PbSe (density-of-states, all valleys, band edge, n-type, 120 K) | measured | electron mass 0.11 m_e
AlAs (F-43m, zincblende, transverse) | measured | electron mass 0.19 m_e